UOSe (P4/nmm, PbFCl type) | measured | unit cell a = 3.908 Å
Th2Co7 (P63/mmc, powder, α, Ce2Ni7 type) | measured | unit cell a = 5.03 Å, c = 24.62 Å
GaN | measured | unit cell a = 3.18 Å, c = 5.17 Å
Mg4ON2 (6H) | measured | unit cell a = 3.549 Å, c = 15.991 Å
Te(OH)6(Cs3P3O9)(H2O) | measured | unit cell a = 7.279 Å, b = 13.984 Å, c = 17.071 Å
OsS2 (Pa-3, erlichmanite (pyrite type), synthetic) | measured | unit cell a = 5.62 Å
Sc5Rh4Si10 (P4/mbm, Sc5Co4Si10 type) | measured | unit cell a = 12.325 Å, c = 4.032 Å
PrNi2Sn2 (I4/mmm, CeAl2Ga2 type) | measured | unit cell a = 4.429 Å, c = 10.13 Å
TiO2 (P42/mnm, rutile) | measured | unit cell a = 4.592 Å, c = 2.957 Å
TmI2 | measured | unit cell a = 4.52 Å, c = 6.967 Å
Cu2HgSiS4 (orthorhombic) | measured | unit cell c = 6.264 Å
CsCB11H12 (Fm-3, powder, α, 523 K) | measured | unit cell a = 10.649 Å
CaFeSi2O6 (hedenbergite) | measured | unit cell a = 9.85 Å, b = 9.02 Å, c = 5.26 Å
YSi2 (α, orthorhombic) | measured | unit cell a = 4.04 Å, b = 3.95 Å, c = 13.33 Å
Ca2Fe3O2(PO4)3(H2O)3 (mitridatite) | measured | unit cell a = 17.553 Å, b = 19.354 Å, c = 11.248 Å
EuCl3 (P63/m, hexagonal) | measured | unit cell a = 7.375 Å, c = 4.134 Å
BaCe0.9Pr0.1O3 (powder, orthorhombically distorted perovskite, pseudocubic cell parameter, oxygen content 3-delta) | measured | unit cell a = 4.409 Å
InN (3C, 298 K) | measured | unit cell a = 4.98 Å
AlCuNd (P-62m, Fe2P type) | measured | unit cell a = 7.169 Å, c = 4.122 Å
NaFeTiO4 | measured | unit cell a = 9.175 Å, b = 2.962 Å, c = 10.741 Å
(NH4)3AlF6 (J2_1 or related type) | measured | unit cell a = 8.92 Å
Nb3Sn (Pm-3n, A15, annealed at 1200 C) | measured | unit cell a = 5.29 Å
Ni3Sn4 | measured | unit cell a = 12.199 Å
NaBr (Fm-3m, NaCl structure, 298 K) | measured | unit cell a = 5.973 Å
AlO(OH) (diaspore) | measured | unit cell a = 4.41 Å, b = 9.4 Å, c = 2.84 Å
CaB2Si2O8 (danburite) | measured | unit cell a = 8.04 Å, b = 7.74 Å, c = 8.77 Å
Ba0.95Ca0.05Ti0.95Sn0.05O3 (P4mm, tetragonal perovskite, coexists with orthorhombic phase, 298 K) | measured | unit cell a = 4.005 Å, c = 4.038 Å
BaRuO3 (P63/mmc, 6H perovskite) | measured | unit cell a = 5.713 Å, c = 14.05 Å
Y2Co17 (P63/mmc, Th2Ni17 type) | measured | unit cell a = 8.341 Å, c = 8.125 Å
Zn2Ti0.3Sn0.7O4 (Fd-3m, spinel) | measured | unit cell a = 8.607 Å
Fe (Fm-3m, γ, fcc, high-temperature phase, above 908 C) | measured | unit cell a = 3.656 Å
SiC (51R(2)) | measured | unit cell a = 3.079 Å, c = 128.437 Å